Task: give the experimental result for SiC (P63mc, film, (0001) face, 3.3e+17 carriers per cm³, 6H, n-type epilayer, Si-face, as-deposited Ti/TiN/Pt contact, with Ti).
Answer: Schottky barrier for electrons 0.84 eV

Task: give the experimental result for Si ((110) face, n-type, epitaxial (110), tentatively 8-fold interface, with CoSi2).
Answer: Schottky barrier for electrons 0.7 eV

Q: What Schottky barrier for electrons has been measured for Si (reacted at 430 C, with NiSi)?
A: 0.69 eV.

Task: give the experimental result for GaAs (vacuum-cleaved surface, with Au, 298 K).
Answer: Schottky barrier for electrons 0.9 eV

Q: What Schottky barrier for electrons has been measured for GaAs (n-type, with Mg, 300 K)?
A: 0.65 eV.

Task: give the experimental result for SiC (P63mc, (0001) face, 6H, laterally homogeneous, extrapolated to n=1, with Pd).
Answer: Schottky barrier for electrons 1.35 eV

Q: What Schottky barrier for electrons has been measured for SiO2 (amorphous, film, metal Fermi level to oxide conduction band edge, with Al)?
A: 3.2 eV.

Task: give the experimental result for GaSb (n-type, with Au).
Answer: Schottky barrier for electrons 0.6 eV

Task: give the experimental result for Si (n-type Si, polycrystalline metal, (111) and (100) faces, with Co).
Answer: Schottky barrier for electrons 0.68 eV

Task: give the experimental result for Al0.09Ga0.91N (film, Ni/Au contact, annealed at 200 C, apparent barrier, ideality factor 2.63, with Ni).
Answer: Schottky barrier for electrons 0.799 eV

Task: give the experimental result for Ge (n-type, highest reported value, with Pb, 300 K).
Answer: Schottky barrier for electrons 0.38 eV

Task: give the experimental result for Si ((100) face, n-type Si, polycrystalline silicide, with TiSi2).
Answer: Schottky barrier for electrons 0.6 eV